Experimental results

Task: give the experimental result for Si3N4 (P31c, α, bulk).
Answer: linear thermal expansion coefficient 3 10⁻⁶/K

Q: What linear thermal expansion coefficient has been measured for Y2(WO4)3 (orthorhombic, along b, 293 to 1073 K)?
A: -3.1 10⁻⁶/K.